Experimental results

As measured, Sc16.75Zr16.75Nb16.75Ta16.75Rh16.5Pd16.5 (Pm-3m, CsCl type) is found to have a superconducting temperature of 4.2 K.

As measured, Bi26Tl74 (Pm-3m, Cu3Au type, ordered state) is found to have a superconducting temperature of 4.15 K.